Nb3Al was studied experimentally, and its resistivity equals 103 μΩ cm.

As measured, Al0.9957Cu0.0043 (polycrystal, 350 K) is found to have a resistivity of 3.4 μΩ cm.

As measured, Ir (273 K) is found to have a resistivity of 4.8 μΩ cm.

As measured, Y (printed as conductivity) is found to have a resistivity of 57 μΩ cm.

As measured, Zr (400 K) is found to have a resistivity of 60 μΩ cm.

As measured, Pt (temperature-dependent part, residual resistivity subtracted, 90 K) is found to have a resistivity of 2.3 μΩ cm.

As measured, Cu (commercial purity, 293 K) is found to have a resistivity of 1.7 μΩ cm.

Cs (solid at melting point, 301.8 K) was studied experimentally, and its resistivity equals 22 μΩ cm.

As measured, Cu (293 K) is found to have a resistivity of 1.7 μΩ cm.

As measured, Mn (α, well annealed, at least 99.99% pure, 500 K) is found to have a resistivity of 150 μΩ cm.

Ca (polycrystal, 500 K) was studied experimentally, and its resistivity equals 6 μΩ cm.

As measured, Pt0.7976Ir0.2024 (298 K) is found to have a resistivity of 30 μΩ cm.

As measured, Th (fcc, residual resistivity included, 298 K) is found to have a resistivity of 12 μΩ cm.

Zn (hexagonal, in the basal plane, 293 K) was studied experimentally, and its resistivity equals 5.9 μΩ cm.

As measured, Au (film, electrodeposited from acid cyanide bath) is found to have a resistivity of 2.3 μΩ cm.

As measured, Fe0.612Ni0.388 (300 K) is found to have a resistivity of 58 μΩ cm.

Fe0.512Ni0.488 (polycrystal, wrought, nominal Fe-50% Ni by weight) was studied experimentally, and its resistivity equals 50 μΩ cm.

Pd80Si20 (amorphous, metallic glass, at 4.2 K, 4.2 K) was studied experimentally, and its resistivity equals 78 μΩ cm.

As measured, GdB6 (293 K) is found to have a resistivity of 45 μΩ cm.

Pt0.826Rh0.174 (10 wt% Rh alloy, 1773 K) was studied experimentally, and its resistivity equals 58 μΩ cm.

Bi (printed as conductivity, 323 K) was studied experimentally, and its resistivity equals 141 μΩ cm.

As measured, Al (defect contribution subtracted, 298 K) is found to have a resistivity of 2.7 μΩ cm.

As measured, Be (residual resistivity ratio 10.0, along c, 900 K) is found to have a resistivity of 33 μΩ cm.

As measured, As (grey) is found to have a resistivity of 30 μΩ cm.

Cu0.0464Ni0.9536 (400 K) was studied experimentally, and its resistivity equals 19 μΩ cm.

As measured, Hf (hexagonal, along c, 273 K) is found to have a resistivity of 33 μΩ cm.

Cu0.9726Sn0.0274 (polycrystal, 5 wt% Sn) was studied experimentally, and its resistivity equals 9.6 μΩ cm.

As measured, Na (polycrystal, 78.2 K) is found to have a resistivity of 0.8 μΩ cm.

Fe (wire for detector filaments, 293 K) was studied experimentally, and its resistivity equals 10 μΩ cm.

As measured, Au (conductivity, 298 K) is found to have a resistivity of 2.4 μΩ cm.

SN (polymeric (SN)x, quasi-one-dimensional conductor, 298 K) was studied experimentally, and its resistivity equals 500 μΩ cm.

Ca (Fm-3m, fcc, 273 K) was studied experimentally, and its resistivity equals 3.2 μΩ cm.